Ag0.9125Zn0.0875 (activation energy of annealing after quenching) by measurement -> vacancy migration energy 0.62 eV
Fe (α, bcc) by measurement -> vacancy migration energy 0.55 eV
NaCl (Fm-3m, rocksalt, for Na) by measurement -> vacancy migration energy 0.8 eV
KCl (anion vacancy, for Cl) by measurement -> vacancy migration energy 1 eV